Measured properties

compound & method & ordered moment [μB] \\
\hline
HoGa2 (P6/mmm, for Ho, 4.2 K) & experiment & 9.5 \\
Mn3GaC (Pm-3m, cubic, for Mn, 4.2 K) & experiment & 1.8 \\
MnI2 (P-3m1, CdI2 type, helimagnetic phase, for Mn) & experiment & 4.6 \\